Measured properties

By experiment, one obtains for CaMg(CO3)2 (R-3, dolomite, 298 K) a heat capacity of 157.53 J/(mol K). Measurements on NaAlSiO4 (nepheline, 295 K) yield a heat capacity of 113 J/(mol K).